Measured properties

compound & method & longitudinal speed of sound [m/s] \\
\hline
GaAs (along [100]) & experiment & 4735 \\